compound & method & refractive index \\
\hline
Zn(NH3)2Cl2 (at 589 nm, least principal value) & experiment & 1.585 \\